Experimental results

| composition | standard entropy [J/(mol K)], measured |
|---|---|
| SbCl3 (298 K) | 186 |
| Mn3C (298 K) | 98.9 |
| TiO2 (P42/mnm, rutile, 298 K) | 50.3 |
| NiSb (γ, 298 K) | 78.3 |